Fe3O4 (lower-field of two non-identical sites, for Fe) by measurement -> hyperfine field 450 kOe
HoMn2 (Fd-3m, C15, for Mn, 1.4 K) by measurement -> hyperfine field 24 kOe
Fe (Fm-3m, γ (fcc), low temperature, antiferromagnetic state, stabilised by Cu, for Fe) by measurement -> hyperfine field 18 kOe
Cr0.2Co0.3Zn0.5Fe2O4 (Fd-3m, spinel, tetrahedral A site, for Fe, 298 K) by measurement -> hyperfine field 512.36 kOe
Gd2Ni17 (first of two components, for Gd, 4.2 K) by measurement -> hyperfine field 270 kOe
Fe1.05Te (Fe1/1 site, first coordination sphere of excess Fe, for Fe, 4.2 K) by measurement -> hyperfine field 162 kOe
La0.8Sr0.2Mn0.5Fe0.5O3 (powder, Fe3+ sextet, 6% abundance, for Fe, 77 K) by measurement -> hyperfine field 498 kOe
CuCr2Te4 (Fd-3m, spinel, for Te, 1.4 K) by measurement -> hyperfine field 187.5 kOe
Gd2FeNbO7 (powder, distorted pyrochlore, magnetic sextet, minority of three Fe sites, for Fe, 298 K) by measurement -> hyperfine field 493 kOe
Fe1.05Te (Fe2 site, interstitial excess iron, for Fe, 4.2 K) by measurement -> hyperfine field 202 kOe
Ni3(Fe(CN)6)2(H2O)3 (for Fe, 4.2 K) by measurement -> hyperfine field 269 kOe
Pd2MnSn (average field at the Z site, for Sn, 100 K) by measurement -> hyperfine field 35 kOe
Fe0.71B0.29 (amorphous, film, centre of field distribution, sputtered film, for Fe) by measurement -> hyperfine field 222 kOe
Eu (saturation value, Eu metal, Eu-151, for Eu) by measurement -> hyperfine field 265 kOe
SrFeO3 (Pm-3m, cubic perovskite, for Fe, 4 K) by measurement -> hyperfine field 331 kOe
Gd2Fe17H5 (for Gd, 4.2 K) by measurement -> hyperfine field 170 kOe